Experimental results

As measured, Fe0.98Rh0.02 (Im-3m, bcc, quenched from 1000 C, annealed 700-800 C) is found to have a unit cell of a = 2.87 Å.

As measured, Ti0.4477Al0.5523 (P4/mmm, L1_0) is found to have a unit cell of a = 3.98 Å, c = 4.08 Å.

BiOCl (P4/nmm, bismoclite, 299 K) was studied experimentally, and its unit cell equals c = 7.37 Å.

As measured, K3As (hexagonal) is found to have a unit cell of a = 5.79 Å, c = 10.24 Å.